Measured properties

## CuRh1.6Cr0.4Se4
Measured results
Curie temperature: 50 K

## ErCo4B
Measured results
Curie temperature: 386 K

## Fe0.48Rh0.52 (ferromagnetic phase, antiferromagnetic below 350 K)
Measured results
Curie temperature: 675 K

## La0.7Sr0.3MnO3 (film, extrapolated from M(T), epitaxial on SrTiO3(001))
Measured results
Curie temperature: 360 K

## Nd1.1Fe4B4 (Pccn, orthorhombic)
Measured results
Curie temperature: 13 K

## MnV0.02CoGe0.99 (P63/mmc, polycrystal, Ni2In type, melt-spun ribbon)
Measured results
Curie temperature: 252 K

## Gd4Sb3 (anti D7_3)
Measured results
Curie temperature: 260 K

## Fe90Sc10 (amorphous)
Measured results
Curie temperature: 98 K

## Fe2B
Measured results
Curie temperature: 1020 K

## La2CoMnO6 (quenched from 1000 C)
Measured results
Curie temperature: 245 K

## Ni2MnGa (Fm-3m, L2_1, annealed at 673 K, approximate value)
Measured results
Curie temperature: 380 K

## CuFe2O4 (inverse spinel)
Measured results
Curie temperature: 728 K